{"formula": "Ni (conductivity, between 0 and 25 C)", "source": "experimental", "resistivity [μΩ cm]": 6.67}
{"formula": "W (bcc)", "source": "experimental", "resistivity [μΩ cm]": 5.1}
{"formula": "Sn (293 K)", "source": "experimental", "resistivity [μΩ cm]": 11.6}
{"formula": "Ti4O7 (Magnéli, 298 K)", "source": "experimental", "resistivity [μΩ cm]": 630}
{"formula": "Pd0.766Cr0.234 (solid-solution alloy, composition converted from wt%)", "source": "experimental", "resistivity [μΩ cm]": 100}
{"formula": "Cu0.951Zn0.049 (95 wt% Cu, 350 K)", "source": "experimental", "resistivity [μΩ cm]": 3.33}
{"formula": "Na (electrical conductivity, 300 K)", "source": "experimental", "resistivity [μΩ cm]": 4.55}
{"formula": "K (Im-3m, bcc, 273 K)", "source": "experimental", "resistivity [μΩ cm]": 6.1}
{"formula": "Cu0.5082Au0.4918 (300 K)", "source": "experimental", "resistivity [μΩ cm]": 14.14}
{"formula": "Pd2Si (P-62m, Fe2P type, in the basal plane, 298 K)", "source": "experimental", "resistivity [μΩ cm]": 18.9}
{"formula": "As (rhombohedral)", "source": "experimental", "resistivity [μΩ cm]": 32}
{"formula": "Mg (293 K)", "source": "experimental", "resistivity [μΩ cm]": 4.421}